Laboratory data

Ca2AlMnO5 by measurement -> unit cell a = 5.46 Å, b = 14.9 Å, c = 5.24 Å
Na5Al5Si19O48(H2O)12 (dachiardite) by measurement -> unit cell a = 18.73 Å, b = 7.54 Å, c = 10.3 Å